Laboratory data

Task: give the experimental result for Re2O7.
Answer: heat of fusion 15.81 kcal/mol

Task: give the experimental result for CaCl2(H2O)6.
Answer: heat of fusion 8.8 kcal/mol

Q: What heat of fusion has been measured for H2O (ordinary ice)?
A: 1.44 kcal/mol.

Q: What heat of fusion has been measured for AgBr (I)?
A: 2.18 kcal/mol.

Task: give the experimental result for Cd.
Answer: heat of fusion 1.54 kcal/mol

Q: What heat of fusion has been measured for NH2OH (solid)?
A: 3.94 kcal/mol.

Q: What heat of fusion has been measured for MnS (1814 K)?
A: 6.24 kcal/mol.

Task: give the experimental result for HBr (solid).
Answer: heat of fusion 0.6 kcal/mol

Task: give the experimental result for NaClO3.
Answer: heat of fusion 5.25 kcal/mol

Q: What heat of fusion has been measured for AlBr3?
A: 2.79 kcal/mol.

Task: give the experimental result for Cs2MnCl4.
Answer: heat of fusion 6.29 kcal/mol

Task: give the experimental result for CsI.
Answer: heat of fusion 5.64 kcal/mol